Nb3Be2 has no forbidden gap: it is a metal. The forbidden gap in LaNb3O9 amounts to 3.22 eV.